Values from experiment

[experimental] Sm2Fe17N2.9: unit cell = a = 8.739 Å, c = 12.653 Å
[experimental] Al2(OH)4SO4(H2O)7 (aluminite): unit cell = a = 7.44 Å, b = 15.583 Å, c = 11.7 Å
[experimental] CaAl2Si6O16(H2O)8 (tschernichite): unit cell = a = 12.88 Å, c = 25.02 Å
[experimental] (NH4)2Pb(SO4)2 (rhombohedral): unit cell = a = 5.58 Å
[experimental] Pr2SnS5 (orthorhombic, axis setting with a < b): unit cell = a = 7.819 Å, b = 11.214 Å
[experimental] NH4CuF3 (I4/mcm, tetragonal distorted perovskite): unit cell = a = 6.09 Å, c = 7.78 Å
[experimental] Cu2HgSiS4 (wurtz-stannite, 300 K): unit cell = c = 6.269 Å
[experimental] La0.85Ce0.15Fe12B6 (R-3m, SrNi12B6 type, 298 K): unit cell = a = 9.629 Å, c = 7.607 Å
[experimental] LaN (rock salt): unit cell = a = 5.286 Å
[experimental] MnSe0.8Te0.2 (Fm-3m, powder, NaCl type, 300 K): unit cell = a = 5.54 Å
[experimental] Al10Co4 (decagonal quasicrystal, rounded period along tenfold axis, along c): unit cell = c = 8 Å
[experimental] RbCs2C60 (polycrystal): unit cell = a = 14.555 Å